Reported measurements

[experimental] Al2O3 (α, direct, approximate): band gap = 8.3 eV
[experimental] GaN (direct): band gap = 3.44 eV